Laboratory data

- TiSi2 (orthorhombic): density (experimental) 4.1 g/cm³
- K2CuCl4(H2O)2 (mitscherlichite, specific gravity of mineral): density (experimental) 2.4 g/cm³
- Ca2SiO4 (β, 293 K): density (experimental) 3.3 g/cm³
- SrCl2(H2O)6 (P321): density (experimental) 1.9 g/cm³
- HAl(UO2)4(PO4)4(H2O)16 (I4/mmm, sabugalite, calculated from X-ray cell): density (experimental) 3.1 g/cm³
- Mg3(H2O)6(B2(OH)6(PO4)2) (lüneburgite, triclinic, calculated from X-ray cell): density (experimental) 2.2 g/cm³
- Be(OH)2 (behoite (β, orthorhombic)): density (experimental) 1.9 g/cm³
- MnFe2O4 (Fd-3m, spinel, calculated from cell): density (experimental) 5 g/cm³